Values from experiment

Task: give the experimental result for Al (773 K).
Answer: linear thermal expansion coefficient 31.1 10⁻⁶/K